In the laboratory, Cu (approximate, neutron-irradiated, stage I annealing near 20 K, for Cu) shows an interstitial migration energy of 0.1 eV.
In the laboratory, Si (for B, 200 to 250 K) shows an interstitial migration energy of 0.58 eV.
According to lab measurements, Si (normal thermal migration, without carrier injection, for Al) has an interstitial migration energy of 1.2 eV.
In the laboratory, Mo (Im-3m, bcc, for Mo) shows an interstitial migration energy of 0.08 eV.
According to lab measurements, Cu0.56Ni0.44 (effective value in concentrated alloy) has an interstitial migration energy of 0.48 eV.
According to lab measurements, PbF2 (Fm-3m, β, fluorite, 100 ppm Na+ doped, for F) has an interstitial migration energy of 0.65 eV.
According to lab measurements, Ge (impurity interstitial, p-type, from 220-270 K annealing, for Ga) has an interstitial migration energy of 0.4 eV.
According to lab measurements, AgCl (collinear interstitialcy, for Ag, 573 to 713 K) has an interstitial migration energy of 0.008 eV.
In the laboratory, AgCl (defect interactions neglected in analysis, for Ag) shows an interstitial migration energy of 0.15 eV.
According to lab measurements, Ag (for Ag) has an interstitial migration energy of 0.088 eV.
According to lab measurements, W (Im-3m, bcc, for W) has an interstitial migration energy of 0.09 eV.
According to lab measurements, BaF2 (for F) has an interstitial migration energy of 0.77 eV.
According to lab measurements, Ag (average of experimental values, for Ag) has an interstitial migration energy of 0.1 eV.
According to lab measurements, Au (effective value from loop nucleation below about 100 K, for Au) has an interstitial migration energy of 0.04 eV.
According to lab measurements, UO2 (for O) has an interstitial migration energy of 1.3 eV.
According to lab measurements, Pb (for Pb) has an interstitial migration energy of 0.01 eV.
According to lab measurements, Ni (for Ni) has an interstitial migration energy of 0.15 eV.
According to lab measurements, Al (Fm-3m, fcc, for Al) has an interstitial migration energy of 0.12 eV.
According to lab measurements, Al (average of experimental values, for Al) has an interstitial migration energy of 0.1 eV.
In the laboratory, AgBr (collinear interstitialcy mechanism, approximate value, for Ag) shows an interstitial migration energy of 0.1 eV.
According to lab measurements, NaCl (Fm-3m, rock salt, neutral chlorine interstitial atom, for Cl) has an interstitial migration energy of 0.1 eV.
In the laboratory, AgBr (corrected for defect association, for Ag) shows an interstitial migration energy of 0.11 eV.
According to lab measurements, Si (hydrogen diffusing as protons, boron-doped, for H) has an interstitial migration energy of 0.5 eV.
According to lab measurements, Al (Fm-3m, fcc, self-interstitial, stage I after low-temperature irradiation, for Al) has an interstitial migration energy of 0.115 eV.